Experiment gives Ca3Al2O6 (298 K) a standard entropy of 205 J/(mol K).
Experiment gives In (I4/mmm, tetragonal, In type, 298 K) a standard entropy of 57.65 J/(mol K).
Experiment gives Cu3(OH)2(CO3)2 (azurite, 298 K) a standard entropy of 254.4 J/(mol K).
Experiments find that Pb (Fm-3m, fcc, 298 K) has a standard entropy of 64.8 J/(mol K).
Experiments find that Li2SiO3 has a standard entropy of 80.33 J/(mol K).
Experiments find that K2SiO3 (298 K) has a standard entropy of 146.1 J/(mol K).
Experiments find that CaAl4O7 (298 K) has a standard entropy of 177.82 J/(mol K).
Experiment gives CuSO4(H2O)5 a standard entropy of 300.4 J/(mol K).
Experiment gives CrSi2 (P6222, C40, 298 K) a standard entropy of 55.6 J/(mol K).
Experiment gives SnO2 (P42/mnm, cassiterite, 298 K) a standard entropy of 49.04 J/(mol K).
Experiment gives Nd (hcp, 298 K) a standard entropy of 71.09 J/(mol K).
Experiment gives Ag2S (α, 298.15 K) a standard entropy of 144 J/(mol K).